Experimental results

## CrBr3 (298 K)
Measured results
formation enthalpy: -427 kJ/mol

## CaCO3 (R-3c, calcite, assessed for consistency with phase equilibria, 298 K)
Measured results
formation enthalpy: -1210 kJ/mol

## HfF4
Measured results
formation enthalpy: -1930 kJ/mol

## Sn (grey, relative to white Sn, 298 K)
Measured results
formation enthalpy: -2.1 kJ/mol

## Mn2O3 (298 K)
Measured results
formation enthalpy: -972 kJ/mol

## SrI2 (298 K)
Measured results
formation enthalpy: -563 kJ/mol

## BaSO4 (barite, 298 K)
Measured results
formation enthalpy: -1470 kJ/mol

## NaCa2Mg4Al3Si6O22(OH)2 (C2/m, pargasite, 298 K)
Measured results
formation enthalpy: -12700 kJ/mol